Reported measurements

By experiment, one obtains for Ti (approximate) a thermal conductivity of 15 W/(m K). By experiment, one obtains for Ag (99.99% pure, 1073 K) a thermal conductivity of 370 W/(m K). By experiment, one obtains for Bi2Te3 (film, across film plane, 200 nm thick, 150 nm grains, 298 K) a thermal conductivity of 0.6 W/(m K). By experiment, one obtains for Os (500 K) a thermal conductivity of 87 W/(m K). By experiment, one obtains for Ti (α, hexagonal, 298 K) a thermal conductivity of 22 W/(m K). Measurements on Cd (373 K) yield a thermal conductivity of 90 W/(m K). By experiment, one obtains for Al2SiO5 (kyanite, along a, 422 K) a thermal conductivity of 13 W/(m K). Measurements on IrSb3 (300 K) yield a thermal conductivity of 8.9 W/(m K). Measurements on Cu (specimen 2, 326 K) yield a thermal conductivity of 372 W/(m K). Measurements on Al6Si2O13 (ceramic, mullite, porosity below 5%, 296 K) yield a thermal conductivity of 6.1 W/(m K). By experiment, one obtains for Al2O3 (α (sapphire), in the basal plane) a thermal conductivity of 33 W/(m K). Measurements on Ag (99.9% pure, 113 K) yield a thermal conductivity of 418 W/(m K).